Measured properties

Cs2CoCl4 (for Co, along principal magnetic axis 3, 296.8 K) | experimental | effective paramagnetic moment 4.41 μB
MnSi (Curie-Weiss fit above Tc, for Mn) | experimental | effective paramagnetic moment 2.19 μB
FeCl3 (R-3, for Fe) | experimental | effective paramagnetic moment 5.73 μB
EuCu2 (for Eu) | experimental | effective paramagnetic moment 7.4 μB